Measured properties

Cu (high purity, annealed) was studied experimentally, and its Vickers hardness equals 50 kgf/mm².
As measured, Co56Cr26C18 (amorphous, 298 K) is found to have a Vickers hardness of 890 kgf/mm².
Ni0.775W0.225 (film, electrodeposited amorphous, then annealed 24 h at 723 K, 8.2 nm grains) was studied experimentally, and its Vickers hardness equals 997 kgf/mm².
As measured, Cr7C3 (film, CVD coating on X155CrVMo12-1 steel, HV0.03) is found to have a Vickers hardness of 1545 kgf/mm².
As measured, CuFeSe2 (I-42d, eskebornite, 100 g load) is found to have a Vickers hardness of 116 kgf/mm².
As measured, Mg (polycrystal, 98.5% purity, hot extruded at 250 C, microhardness) is found to have a Vickers hardness of 37.4 kgf/mm².
As measured, FeB (microhardness of phase grains in Fe-B alloy) is found to have a Vickers hardness of 1900 kgf/mm².
Ni (film, electrodeposited) was studied experimentally, and its Vickers hardness equals 250 kgf/mm².